| Compound | $E_g$ (eV) |
|---|---|
| Na3Cu4S4 | 0 |
| Y4S3(Si2O7) | 3.6 |
| In4S5 | 0.9 |
| Cd2Hg2Br2S2 | 2.41 |